Reported measurements

Task: give the experimental result for Fe (α, for C, 308 to 1073 K).
Answer: diffusion prefactor D0 0.02 cm²/s

Q: What diffusion prefactor D0 has been measured for KAl2(AlSi3O10)(OH)2 (muscovite, hydrothermal, plane sheet model, for Ar, 873 to 973 K)?
A: 6e-07 cm²/s.

Q: What diffusion prefactor D0 has been measured for Fe0.85Pt0.15 (polycrystal, for Pt, 1053 to 1693 K)?
A: 1.1 cm²/s.

Q: What diffusion prefactor D0 has been measured for MgO (for Fe, 1583 to 1963 K)?
A: 0.00032 cm²/s.

Task: give the experimental result for CdTe (n-type, below 923 K, for O).
Answer: diffusion prefactor D0 2e-09 cm²/s

Q: What diffusion prefactor D0 has been measured for SiC (for Cr, 1973 to 2173 K)?
A: 0.228 cm²/s.

Task: give the experimental result for Ni (dilute, for Al).
Answer: diffusion prefactor D0 1.1 cm²/s

Q: What diffusion prefactor D0 has been measured for Fe (Fm-3m, polycrystal, γ, for V, 1210 to 1607 K)?
A: 0.62 cm²/s.